Experimental results

- Mn3O4 (I41/amd, hausmannite, octahedral B site, for Mn, 4.7 K): ordered moment (measured) 3.6 μB